Reported measurements

formula, source, refractive index
"GaP (F-43m, at 1058 nm, zincblende)", lab-measured, 3.1065
"PbTe (Fm-3m, at 6000 nm, NaCl-type)", lab-measured, 5.48
"NaAl(SO4)2(H2O)12 (at 718 nm, alum, relative to air, 290 to 301 K)", lab-measured, 1.4349
"CsBr (at 10000 nm, cubic)", lab-measured, 1.66
"K5Ce(SO4)4 (at 488 nm, least principal value)", lab-measured, 1.554
"LiYF4 (Nd-doped, in the basal plane)", lab-measured, 1.457
"HNaNH4AsO4(H2O)4 (at 589 nm, least principal value)", lab-measured, 1.4649
"BaBe2Si2O7 (Pna21, at 589 nm, barylite, middle principal value)", lab-measured, 1.7
"Si (at 10600 nm, 298 K)", lab-measured, 3.4
"Si (amorphous, at 619.9 nm, sensitive to preparation and hydrogen content)", lab-measured, 4.2
"HgCl (I4/mmm, at 535 nm, calomel, in the basal plane)", lab-measured, 1.991
"Cr (at 484 nm, 298 K)", lab-measured, 2.75
"CdGeAs2 (at 5300 nm, along c, 293 K)", lab-measured, 3.62
"Y3Sc2Ga3O12 (Ia-3d, at 1060 nm, garnet, lightly Cr,Nd-doped)", lab-measured, 1.926
"Ca3Cr2(SiO4)3 (at 589 nm, uvarovite garnet)", lab-measured, 1.838
"Ge (at 3500 nm, 293 K)", lab-measured, 4.0302
"HAlO2 (at 589 nm, diaspore, middle principal value)", lab-measured, 1.722
NiCl2(H2O)6 (monoclinic), lab-measured, 1.57
"BaSiO3(H2O)6 (at 589.6 nm, orthorhombic, middle principal value)", lab-measured, 1.548
"YAlO3 (at 1079 nm, Nd3+ doped, along b)", lab-measured, 1.96
"Na3PO4(H2O)1 (at 589 nm, in the basal plane)", lab-measured, 1.497
"Cu2Pb2Si5O14(H2O)14 (at 589 nm, luddenite, least principal value)", lab-measured, 1.852
"Dy3Al5O12 (Ia-3d, at 589 nm, garnet)", lab-measured, 1.867
"HfO2 (film, at 350 nm, e-beam evaporated)", lab-measured, 2.088
"Pt (at 484 nm, 298 K)", lab-measured, 2.03
"K2Cr2O7 (at 589 nm, middle principal value, 298 K)", lab-measured, 1.738
"Pr2(SO4)3(H2O)8 (C2/c, at 589 nm, greatest principal value)", lab-measured, 1.561
"NaAlSi3O8 (at 589 nm, low albite, least principal value)", lab-measured, 1.5286
"TiO2 (film, at 600 nm, substrate at 200 C)", lab-measured, 2.29
"Na2HAsO4(H2O)12 (at 671 nm, middle principal value)", lab-measured, 1.4462
"CuSO4(H2O)5 (visible light, least principal value)", lab-measured, 1.531
"NH4H2AsO4 (at 589.3 nm, in the basal plane)", lab-measured, 1.576